Laboratory data

compound & method & cohesive energy [kcal/mol] \\
\hline
Hf (heat of formation of gaseous atoms) & experiment & 145 \\
Cs (heat of atomization at 25 C, 298 K) & experiment & 18.83 \\
GaSb & experiment & 138.6 \\
LiF & experiment & 216 \\
Sc (heat of atomization) & experiment & 93 \\
Sb (sublimation enthalpy to monatomic gas at 298 K, 298 K) & experiment & 62 \\
C (heat of atomization at 300 K, 300 K) & experiment & 171 \\
Cu & experiment & 80 \\
Cs (Im-3m, bcc, heat of atomization at 0 K, 0 K) & experiment & 18.67 \\
Pb (heat of atomization from standard state, 298 K) & experiment & 46 \\
Hg (solid, heat of sublimation at 0 K, 0 K) & experiment & 15.45 \\
Tm (P63/mmc, hcp, heat of sublimation at 25 C, 298 K) & experiment & 55.787 \\
B (atomization enthalpy at 298.15 K, 298.15 K) & experiment & 135.22 \\
Pr (heat of vaporization to atoms) & experiment & 87 \\
K & experiment & 22 \\
Bi (enthalpy of formation of gaseous atoms, 298 K) & experiment & 49.5 \\
NaCl (standard atomization enthalpy) & experiment & 153.2 \\
Be (0 K) & experiment & 76.889 \\
Re (heat of atomization at 298 K, 298 K) & experiment & 187 \\
CaCl2 (total bonding energy per mole of formula units) & experiment & 290 \\
Er (P63/mmc, hexagonal close-packed, heat of sublimation) & experiment & 74.5 \\
Pu (enthalpy of sublimation) & experiment & 83 \\
Sn (heat of sublimation, 298 K) & experiment & 70 \\
K (enthalpy of atomisation at 298 K, 298 K) & experiment & 21.3 \\
Ni (fcc) & experiment & 100 \\
Ti (0 K) & experiment & 112 \\
Th (enthalpy of formation of gaseous atoms at 298 K, 298 K) & experiment & 137.5 \\
Co (heat of sublimation to free atoms, 298 K) & experiment & 105 \\
Na (heat of formation of gaseous atoms) & experiment & 26 \\
KH (298 K) & experiment & 81.7 \\
Cu (sublimation enthalpy at 25 C, 298 K) & experiment & 81 \\
Sn (enthalpy of formation of gaseous atoms, 298 K) & experiment & 72.2 \\